formula & method & core-level binding energy [eV] \\
\hline
ZrO2 (monoclinic, 3d5/2, for Zr) & experiment & 182.2 \\
InP (3d5/2, for In) & experiment & 444.6 \\
FeO (Fe 2p3/2, for Fe) & experiment & 709.5 \\
BaO (3d5/2, oxide grown on metal, for Ba) & experiment & 779.1 \\